Measured properties

[experimental] Na8RbGa3P6 (orthorhombic, 200 K): unit cell = a = 22.276 Å, b = 4.695 Å, c = 16.356 Å
[experimental] PaBr5 (orthorhombic): unit cell = a = 7.25 Å, b = 12.12 Å, c = 9.13 Å
[experimental] NaNbO3 (perovskite, cubic perovskite cell): unit cell = a = 3.9 Å
[experimental] Ca2Nb2O7 (powder): unit cell = a = 7.685 Å, b = 13.359 Å, c = 5.496 Å
[experimental] Rb2CO3 (P63/mmc, α, 793 K): unit cell = c = 7.78 Å
[experimental] Re0.595W0.405 (P42/mnm, sigma): unit cell = a = 9.645 Å, c = 5.038 Å
[experimental] Dy3Si3Al3O12N2 (P321, powder, U-phase, nominal composition, slightly variable): unit cell = a = 7.842 Å, c = 4.812 Å
[experimental] LiCo0.5Mn0.5O2 (Fm-3m, disordered NaCl type): unit cell = a = 4.15 Å